Laboratory data

Experiment gives KCoF3 (for Co-F) a bond length of 2 Å.
Experiment gives Ca19MgNa2(PO4)14 (R3c, powder, mean over 9-coordinated Ca3 site, for Ca-O) a bond length of 2.6 Å.
Experiment gives CsI (for Cs-I) a bond length of 4 Å.
Experiments find that UNb3O10 (shortest bond, in uranyl group, for U-O) has a bond length of 1.9 Å.
Experiments find that K3Cr(CN)6 (P-1, triclinic, for C-N, 4.2 K) has a bond length of 1.2 Å.
Experiment gives Pr2Si2O7 (RE Di G, mean over SiO4 tetrahedron, first Si site, for Si-O) a bond length of 1.6 Å.
Experiments find that K2V3O8 (one short bond of square-pyramidal V(IV), for V-O) has a bond length of 1.6 Å.
Experiments find that NH4CuSO3 (R-3m, hexagonal, for S-O) has a bond length of 1.5 Å.
Experiments find that Ti (for Ti-Ti) has a bond length of 2.9 Å.
Experiments find that (Ti0.9V0.1)2O3 (R-3c, corundum type, mean metal-metal (Ti,V) distance across shared octahedral face, for Ti-Ti) has a bond length of 2.7 Å.
Experiment gives ThO2 (Fm-3m, thorianite, mean over 8-fold cation site, all equal, for Th-O) a bond length of 2.4 Å.
Experiment gives Si (for Si-Si) a bond length of 2.3 Å.
Experiment gives BN (layer lattice, for B-N) a bond length of 1.4 Å.
Experiment gives Os (to 6 neighbours in adjacent layers, for Os-Os, 298 K) a bond length of 2.7 Å.
Experiment gives CrBr3 (for Cr-Br) a bond length of 2.5 Å.
Experiment gives (NH4)2Mn(SO4)2(H2O)6 (P21/c, Tutton salt, shortest of three metal-water distances (M-O9), for Mn-O) a bond length of 2.1 Å.
Experiments find that Ca3Al2Si3O12 (Ia-3d, grossular, for Si-O) has a bond length of 1.6 Å.
Experiment gives Zn3(PO4)2(H2O)4 (hopeite, for P-O) a bond length of 1.5 Å.
Experiments find that VC (Fm-3m, NaCl type, for V-C) has a bond length of 2.1 Å.
Experiments find that Eu5Mg65Zn30 (amorphous, asymmetric line shape analysis, for Eu-Mg, 200 K) has a bond length of 3.5 Å.
Experiments find that NbOI2 (longer of two Nb-O distances, for Nb-O) has a bond length of 2.1 Å.
Experiments find that (ClS)2N(MoCl5(NSCl)) (P21/c, Cl(3), cis to N in anion, for Mo-Cl) has a bond length of 2.4 Å.
Experiment gives NaMnP (P4/nmm, Cu2Sb type, for Mn-P) a bond length of 2.5 Å.
Experiment gives MnP4 (C2/c, 8L monoclinic, metal-metal distance, for Mn-Mn) a bond length of 2.9 Å.
Experiment gives Li (Fm-3m, fcc, cold worked, for Li-Li, 78 K) a bond length of 3.1 Å.
Experiments find that CuAl6(PO4)4(OH)8(H2O)4 (turquoise, mean of four short bonds, for Cu-O) has a bond length of 2 Å.
Experiment gives NdSBr (P21/c, monoclinic, mean of 4 Nd-S distances, for Nd-S) a bond length of 2.8 Å.
Experiments find that Mg2SiO4 (Pnma, forsterite, Mg1-O1, two bonds, for Mg-O) has a bond length of 2.1 Å.
Experiments find that CaWO4 (I41/a, scheelite, for Ca-O) has a bond length of 2.4 Å.
Experiment gives Cs2Pt(CN)4(FHF)0.23 (tetragonal, for Pt-Pt) a bond length of 2.9 Å.
Experiments find that Xe (Fm-3m, fcc, for Xe-Xe) has a bond length of 4.3 Å.
Experiments find that Ag8Al6Si6O24Cl2 (sodalite, for Ag-Cl) has a bond length of 2.5 Å.